Laboratory data

[experimental] BaAl2Si2O8(H2O) (P21, cymrite): density = 3.4 g/cm³
[experimental] KOCN (I4/mcm, tetragonal): density = 2.1 g/cm³
[experimental] GeV4S8 (orthorhombic, cell with doubled b axis, 4 K): density = 4 g/cm³
[experimental] MgO (100 K): density = 3.6 g/cm³
[experimental] CuSO4(H2O)5 (chalcanthite, triclinic): density = 2.3 g/cm³
[experimental] Pd0.2Rh0.8Te2 (Pa-3, polycrystal, pyrite, prepared at 60 kbar, 1000 C): density = 8.8 g/cm³
[experimental] K2Zn5Fe4(SO4)12(H2O)18 (Fd-3c, zincovoltaite): density = 2.8 g/cm³
[experimental] N2 (solid, solid at low temperature): density = 1 g/cm³
[experimental] ThB4: density = 8.4 g/cm³
[experimental] CaAl2SiO6 (C2/c, Ca-Tschermaks (clinopyroxene)): density = 3.4 g/cm³
[experimental] Sn2S3Cl2: density = 3.5 g/cm³
[experimental] Mg5(SiO4)2F2 (P21/c, chondrodite, X-ray density): density = 3.2 g/cm³
[experimental] CsCl (273 K): density = 4 g/cm³
[experimental] Cu2S (chalcocite (monoclinic, pseudo-orthorhombic), calculated from X-ray cell): density = 5.8 g/cm³
[experimental] Nd(IO3)3(H2O) (P21): density = 4.8 g/cm³
[experimental] CaMgSi2O6 (diopside, approximate, 298 K): density = 3.3 g/cm³
[experimental] CaSO4 (anhydrite, specific gravity): density = 2.9 g/cm³
[experimental] Na2S5: density = 2.1 g/cm³
[experimental] CaO: density = 3.4 g/cm³
[experimental] MnSO4(H2O)4 (P21/c, ilesite, calculated from X-ray cell): density = 2.3 g/cm³
[experimental] KAlSiO4 (kalsilite, natural mineral, 2.1% Na2O, 1.6% Fe2O3): density = 2.6 g/cm³
[experimental] Mo2B: density = 9.3 g/cm³
[experimental] NaNO3 (particle specific gravity): density = 2.3 g/cm³
[experimental] Tl (293 K): density = 12 g/cm³